Reported measurements

- Nb (plastically deformed, 75% thickness reduction, broad skewed transition): superconducting temperature (experimental) 9.285 K
- PbMo6S8 (film, sputtered film, annealed): superconducting temperature (experimental) 14 K
- SmBa2Cu3O7 (approximate, slightly oxygen-deficient): superconducting temperature (experimental) 92 K
- Tl2CaBa2Cu2O8 (approximate maximum value): superconducting temperature (experimental) 119 K
- NbSe2 (C27, hexagonal): superconducting temperature (experimental) 7.2 K
- La7Ni3 (hexagonal): superconducting temperature (experimental) 2.4 K
- Tl2Ba2CaCu2O8 (Tl-2212, highest reported, optimized doping, nominal oxygen content): superconducting temperature (experimental) 110 K
- HgBa2CuO4 (P4/mmm, tetragonal, oxygen content 4+delta): superconducting temperature (experimental) 94 K
- PdH0.85: superconducting temperature (experimental) 2.2 K
- Rb2CsC60: superconducting temperature (experimental) 31 K
- Ba0.13WO3 (tungsten bronze): superconducting temperature (experimental) 1.9 K
- Ge2Zr (oC12 (ZrSi2)): superconducting temperature (experimental) 0.3 K
- Tc (hexagonal): superconducting temperature (experimental) 7.77 K
- CaC6 (first stage): superconducting temperature (experimental) 11.3 K
- ErRh4B4 (upper critical temperature, reentrant superconductor): superconducting temperature (experimental) 8.7 K
- YBa2Cu3O6.8: superconducting temperature (experimental) 74 K
- Nb78.4Sn12.9Al2.2Ge6.5 (Pm-3n, Cr3Si type): superconducting temperature (experimental) 13.3 K
- YOs4P12 (Im-3, filled skutterudite, approximate): superconducting temperature (experimental) 3 K
- Ti (P63/mmc, α (hcp), mean of three selected measurements): superconducting temperature (experimental) 0.36 K
- Re24Sc5 (I-43m, A12): superconducting temperature (experimental) 2.2 K
- YBa2Cu3O7 (melt-grown, textured): superconducting temperature (experimental) 91 K
- Bi2Sr2CaCu2O8 (BSCCO-2212, zero field): superconducting temperature (experimental) 92 K
- Bi2Sr2CaCu2O8 (film, Bi-2212, ultrathin film, 6 half-unit-cells thick, on Bi-2201 buffer): superconducting temperature (experimental) 69 K
- Ru0.1Zr0.9: superconducting temperature (experimental) 5.7 K